Mo2C (hexagonal L'3) was studied experimentally, and its density equals 9.2 g/cm³.
LaCl3 (Ce-doped) was studied experimentally, and its density equals 3.8 g/cm³.
Cd0.8Zn0.2Te (300 K) was studied experimentally, and its density equals 6 g/cm³.
Te (hexagonal, P3121 or P3221, 298 K) was studied experimentally, and its density equals 6.2316 g/cm³.
As measured, Al2O3 (monocrystal fibre) is found to have a density of 3.96 g/cm³.
K2CS3(H2O) (P21/c) was studied experimentally, and its density equals 1.82 g/cm³.
Pt (listed as specific gravity) was studied experimentally, and its density equals 21.4 g/cm³.
Mn3Al2(SiO4)3 (Ia-3d, garnet, given as specific gravity) was studied experimentally, and its density equals 4.18 g/cm³.
As measured, LiRbB4O7 (calculated from X-ray cell) is found to have a density of 2.63 g/cm³.
Hg(CN)2 (tetragonal, 298 K) was studied experimentally, and its density equals 4 g/cm³.
Ca2Al2Si3O10(OH)2 (Pma2, prehnite, X-ray density from cell) was studied experimentally, and its density equals 2.94 g/cm³.
As measured, KNaCuSi4O10 (P-1, litidionite, calculated from X-ray cell) is found to have a density of 2.85 g/cm³.
As measured, Cu2(AsO4)(OH) (olivenite, from specific gravity) is found to have a density of 4.46 g/cm³.
As measured, BeMg3Al8O16 (taaffeite, mean specific gravity of gem material) is found to have a density of 3.61 g/cm³.
Ce3Fe25.0Cr4.0 (C2/m, powder) was studied experimentally, and its density equals 7.771 g/cm³.
As measured, Ca4Fe2(PO4)4(OH)2(H2O)3 (xanthoxenite, X-ray density) is found to have a density of 3.38 g/cm³.